Reported measurements

Nd2(MoO4)3 by measurement -> unit cell a = 10.5 Å, b = 10.543 Å, c = 10.854 Å
LiAlO2 (γ, tetragonal) by measurement -> unit cell a = 5.169 Å, c = 6.268 Å